Pr0.6Nd0.4Al2 | measured | Curie-Weiss temperature 40 K
CoTe2 (90 to 723 K) | measured | Curie-Weiss temperature -540 K
Fe0.000447Cu0.999553 (Curie-Weiss fit at high temperature) | measured | Curie-Weiss temperature -10.4 K
SmRh4B4 (Curie-Weiss fit with Van Vleck term) | measured | Curie-Weiss temperature -1.93 K
CeFeGe3 (I4mm, BaNiSn3 type) | measured | Curie-Weiss temperature -90 K
CeP (Fm-3m, NaCl type) | measured | Curie-Weiss temperature -8 K
MgV2O4 (Fd-3m, spinel) | measured | Curie-Weiss temperature -600 K
Sm2S3 (I-43d, Th3P4 type, from low-temperature data below about 4 K) | measured | Curie-Weiss temperature -2 K
PuPt3 (Pm-3m, AuCu3 type) | measured | Curie-Weiss temperature -36 K
Dy (P63/mmc, hcp, paramagnetic Curie point) | measured | Curie-Weiss temperature 150 K
MnAs (P63/mmc, NiAs type, approximate, from high-temperature NiAs-type region above 398 K) | measured | Curie-Weiss temperature 270 K
Ce (Fm-3m, γ, fcc, Curie-Weiss fit above 0 °C) | measured | Curie-Weiss temperature -50 K